The band gap is 1.6 eV for Mg₃P₂, 0.25 eV for FePS, 0 eV for Pa and 4.88 eV for PbCl₂.